Values from experiment

| compound | unit cell, experimental |
|---|---|
| LaNi3.55Mn0.4Al0.3Fe0.75 (P6/mmm, CaCu5 type, annealed at 1000 °C for 12 days) | a = 5.092 Å, c = 4.066 Å |
| HfTe5 (orthorhombic, c axis along chains) | a = 13.73 Å, b = 14.492 Å, c = 3.974 Å |
| Co4Al1.7Si4.3 (P-3m1, Ni2Al3 type) | a = 3.87 Å, c = 4.758 Å |
| CoSn1.5Te1.5 (cubic) | a = 9.117 Å |
| Pb(Mn0.3333Nb0.6667)0.06(Zr0.45Ti0.55)0.94O3 (film, tetragonal perovskite) | a = 4.02 Å, c = 4.14 Å |
| Fe3N (P6322, ε) | a = 4.693 Å, c = 4.371 Å |
| LiFeP (P4/nmm, anti-PbFCl structure) | a = 3.692 Å, c = 6.031 Å |
| Zr2N0.86 (P-3m1, α', anti-CdI2 type) | a = 3.264 Å, c = 5.299 Å |
| NaCaB5O9(H2O)8 (ulexite) | a = 8.8 Å, b = 12.86 Å, c = 6.67 Å |
| Nb2O5 (B (monoclinic), axes may be relabelled to match related structures) | a = 12.73 Å, b = 4.88 Å, c = 5.56 Å |
| U3Sb4 (I-43d, Th3P4 type) | a = 9.095 Å |
| Na3AlF6 (monoclinic) | b = 5.62 Å, c = 7.82 Å |
| Mg0.9Al0.2Si0.9O3 (perovskite) | a = 4.775 Å |
| LaHg2 (P6/mmm, C32) | a = 4.956 Å, c = 3.637 Å |
| Tl6Ge2Te6 (triclinic) | b = 9.714 Å |
| CsI (Pm-3m, CsCl type) | a = 4.58 Å |
| GaP (298 K) | a = 5.47 Å |
| CuRhO2 (R-3m, CsCl2I type) | a = 3.075 Å, c = 17.165 Å |
| Nd7O6(BO3)(PO4)2 (monoclinic) | a = 6.862 Å |
| Ni75.88Al23.70B0.42 (Pm-3m, powder, L1_2, annealed, 298 K) | a = 3.575 Å |
| Ar (Fm-3m, fcc, low temperature) | a = 5.311 Å |
| BaS (cF8) | a = 6.38 Å |
| Nb2O5 (γ) | c = 3.92 Å |
| Sr2FeReO6 (I4/m, rock-salt-ordered double perovskite) | a = 5.561 Å, c = 7.901 Å |